Measured properties

Ca3Al2(SiO4)3 (grossularite garnet, natural gem mineral) by measurement -> density 3.61 g/cm³
As (gray (alpha)) by measurement -> density 5.73 g/cm³
Pu (δ′, tetragonal, phase stable 451 to 476 C) by measurement -> density 16 g/cm³
LiAlSi2O6 (C2/c, spodumene (clinopyroxene)) by measurement -> density 3.176 g/cm³
Be by measurement -> density 1.89 g/cm³
KAlH4 (experimental density, tetragonal) by measurement -> density 1.28 g/cm³
Zn3(PO4)2(H2O)4 (orthorhombic, 298 K) by measurement -> density 3.04 g/cm³
ZrO2 (ceramic, hot isostatically pressed) by measurement -> density 6.1 g/cm³
FeBe2 by measurement -> density 4.632 g/cm³
Hg6Sb4InBr7 (cubic, X-ray density) by measurement -> density 7.395 g/cm³
Na3CaB5O10 (P-1, triclinic, calculated from X-ray cell) by measurement -> density 2.437 g/cm³
K2Na4Y2Si16O38(H2O)10 (P21/c, monteregianite-(Y)) by measurement -> density 2.41 g/cm³
Ta5Si3 by measurement -> density 13.06 g/cm³
Si3N4 (β, hexagonal, theoretical density) by measurement -> density 3.19 g/cm³
Gd2O2S (ceramic, hexagonal, Pr, Ce-doped, transparent ceramic) by measurement -> density 7.34 g/cm³
Fe2(AsO4)(SO4)(OH)(H2O)5 (P21/c, sarmientite) by measurement -> density 2.58 g/cm³
NdS by measurement -> density 6.23 g/cm³
S (Fddd, orthorhombic) by measurement -> density 2.04 g/cm³
CaMg0.52Fe0.46Mn0.02(CO3)2 (R-3, dolomite, natural sample, specific gravity) by measurement -> density 3.01 g/cm³
Pu (P21/m, α, 294 K) by measurement -> density 19.86 g/cm³
KMg(SO4)Cl(H2O)3 (kainite) by measurement -> density 2.15 g/cm³
CaNaBeSi2O6F (leucophanite, measured specific gravity) by measurement -> density 2.96 g/cm³
Zr2Pd (amorphous, melt-spun metallic glass, nominal composition) by measurement -> density 7.97 g/cm³
Ca3Fe2(OH)12 by measurement -> density 2.77 g/cm³
K2Se by measurement -> density 2.29 g/cm³
Al (900 K) by measurement -> density 2.561 g/cm³
Be(NO3)2(H2O)4 (I-42d) by measurement -> density 1.59 g/cm³
Mo2C (hexagonal) by measurement -> density 9.12 g/cm³
ThO2 (ceramic, porosity 0 to 5%) by measurement -> density 10 g/cm³
LiTaO3 by measurement -> density 7.454 g/cm³
NaAlSi3O8 (albite, specific gravity) by measurement -> density 2.6 g/cm³
NbC (fcc) by measurement -> density 7.82 g/cm³